Laboratory data

- Mg3Si4O10(OH)2 (talc, typical value): Knoop hardness (experimental) 20 kgf/mm²